Experimental results

InP (acceptor, Mn on group III site, for Mn) was studied experimentally, and its defect level above the valence band equals 0.23 eV. As measured, Ge (acceptor, middle of three substitutional Cu levels, for Cu) is found to have a defect level above the valence band of 0.33 eV. As measured, Si (donor, deep, for Au) is found to have a defect level above the valence band of 0.35 eV. As measured, Si (donor, (0/+) transition, for C interstitial-O interstitial pair) is found to have a defect level above the valence band of 0.35 eV.